[lab-measured] Pr (Cmcm, oS4 (alpha-uranium type), to oP4, P212121): transition pressure = 147 GPa
[lab-measured] Sr (I41/amd, beta-Sn type, to a complex structure): transition pressure = 35 GPa
[lab-measured] PuBi (Fm-3m, NaCl type (B1), to body-centred tetragonal): transition pressure = 10 GPa
[lab-measured] AlN (P63mc, wurtzite, to NaCl structure, on pressure increase, 298 K): transition pressure = 22.9 GPa
[lab-measured] Zr (P63/mmc, α (hcp, Mg type), to ω, hP3 ω-Ti type): transition pressure = 2 GPa
[lab-measured] TiO2 (P42/mnm, rutile, to high-pressure phase, under shock loading, single shot, along [001]): transition pressure = 34.1 GPa
[lab-measured] BiFeO3 (R3c, rhombohedrally distorted perovskite R3c, to orthorhombic, 298 K): transition pressure = 10 GPa
[lab-measured] CO2 (IV, to phase V, on laser heating): transition pressure = 30 GPa
[lab-measured] AlSb (Cmcm, to uncharacterised structure, on pressure increase, 298 K): transition pressure = 42 GPa
[lab-measured] Si (Fd-3m, cubic diamond, to beta-tin Si-II, approximate, contact pressure under indenter): transition pressure = 11 GPa
[lab-measured] Se (trigonal Se-I, to Se-II): transition pressure = 14 GPa
[lab-measured] Mg0.9Fe0.1SiO3 (perovskite, to post-perovskite, NaCl pressure scale): transition pressure = 100 GPa
[lab-measured] PbO (P4/nmm, litharge, to massicot, 298 K): transition pressure = 0.5394 GPa
[lab-measured] RbI (Fm-3m, rock-salt, to CsCl structure, approximate): transition pressure = 0.4903 GPa
[lab-measured] Ce (body-centred monoclinic, to body-centred tetragonal): transition pressure = 12.5 GPa
[lab-measured] C (graphite, to diamond, dynamic (shock) loading, 300 K): transition pressure = 22 GPa
[lab-measured] SiO2 (P42/mnm, stishovite, to CaCl2 structure, quasi-hydrostatic, hydrogen medium, 298 K): transition pressure = 56 GPa
[lab-measured] CsZr2(PO4)3 (R3, R3 high-pressure phase, second transition, 298 K): transition pressure = 8.4 GPa
[lab-measured] ZnTe (cinnabar, to Cmcm (distorted NaCl-type) structure): transition pressure = 12 GPa
[lab-measured] Hg (hR1, to tI2 (Pa type), 298 K): transition pressure = 3.4 GPa
[lab-measured] Fe: transition pressure = 11 GPa
[lab-measured] Y (hR24, to mS4): transition pressure = 99 GPa
[lab-measured] Y (P63/mmc, dhcp, to fcc, approximate, on compression, 298 K): transition pressure = 39 GPa
[lab-measured] HgBr2 (between modifications II and III, 423 K): transition pressure = 2.4713 GPa
[lab-measured] Hg (α (hR1, α-Hg type), to β, tI2): transition pressure = 3.7 GPa
[lab-measured] La (Fm-3m, fcc, to six-layer distorted fcc, hex(6), 298 K): transition pressure = 7 GPa
[lab-measured] Zr (ω (hP3, ω-Ti type), to ω′, bcc W type): transition pressure = 30 GPa
[lab-measured] Sm (hR24, to hP3): transition pressure = 37.4 GPa
[lab-measured] SiC (F-43m, β, zincblende, to rock salt-type structure): transition pressure = 100 GPa
[lab-measured] LiInCr4O8 (ambient-pressure phase, approximate, to high-pressure phase): transition pressure = 19 GPa